Values from experiment

formula	bulk modulus (measured) [GPa]
Zr3N4 (cubic)	219
Ca5(PO4)3OH	89
LiCl (Fm-3m, rock salt, isothermal, 295 K)	29.65
C2N2(CH2) (Cmc21, orthorhombic, second-order Birch-Murnaghan fit to 30 GPa)	258
U (polycrystal, rolled in α phase at 600 C, 298 K)	105
K0.25Rb0.75Cl (Fm-3m, rock salt, adiabatic, 300 K)	16.49
Au (from single-crystal elastic constants)	175
SrCrO3 (perovskite, 298 K)	178
SrO (from single-crystal elastic constants, 160 K)	86.5
CaMgSi2O6 (C2/c, diopside)	104
Fe2SiO4 (olivine, isothermal)	127
Cu (annealed)	137
Pt (low-temperature limit)	288.4
Mg2SiO4 (isothermal, isotropic average, 700 K)	118.6
GaSb (F-43m, zincblende, low-temperature limit)	58
Zr (adiabatic)	94.5
Ti0.76Al0.24 (P63/mmc, α2)	133
W (polycrystal, 298 K)	319
Al2O3 (polycrystal, isothermal, 298 K)	250.45
Na (0 K)	7.8
Zr (P63/mmc, hcp, self-consistent average of single-crystal elastic constants, 298 K)	95.3
Ca (298 K)	17.16
Ta (Rydberg-Vinet fit, updated ruby pressure scale, 300 K)	196.1
Co (ε, 298 K)	183